BaF2
Forbidden gap: 10.59 eV

NiF2
Forbidden gap: 9.0 eV